Reported measurements

composition, source, refractive index
"NH4B5O8(H2O)4 (Aea2, at 589 nm, least principal value)", lab-measured, 1.4
"CsBr (at 30000 nm, 300 K)", lab-measured, 1.6
"LiAlSi2O6 (at 589 nm, spodumene, least principal value)", lab-measured, 1.7
"MgF2 (at 589 nm, tetragonal, least principal value)", lab-measured, 1.4
"LiAlSi2O6 (at 589 nm, γ-spodumene (β-quartz type), flux grown, slightly silica-deficient, 0.4-0.5 wt.% V, greatest principal value)", lab-measured, 1.5
"NH4H2AsO4 (at 656.3 nm, tetragonal, paraelectric, in the basal plane)", lab-measured, 1.6
"CeO2 (film, approximate)", lab-measured, 2.2
"ZnO (film, at 450 nm, evaporated layer)", lab-measured, 2.1